Pt0.899Ir0.101 (annealed, composition converted from wt%, 273.15 K) was studied experimentally, and its Vickers hardness equals 130 kgf/mm².

As measured, Pt0.678Rh0.322 (298 K) is found to have a Vickers hardness of 110 kgf/mm².

Rh (99.6% purity, vacuum annealed 1.5 h at 1600 C, 673 K) was studied experimentally, and its Vickers hardness equals 103 kgf/mm².

As measured, Sn (film, matt tin coating) is found to have a Vickers hardness of 8 kgf/mm².

As measured, Fe3C (cementite, 25 g load, microconstituent in gray cast iron) is found to have a Vickers hardness of 940 kgf/mm².

As measured, BaCa12(SiO4)4(PO4)2F2O (ariegilatite, 50 g load, natural mineral) is found to have a Vickers hardness of 356 kgf/mm².

Ni0.823W0.177 (film, electrodeposited, annealed 24 h at 723 K, 9.5 nm grains) was studied experimentally, and its Vickers hardness equals 919 kgf/mm².

As measured, Si3N4 (HV 1 (1 kgf load)) is found to have a Vickers hardness of 1800 kgf/mm².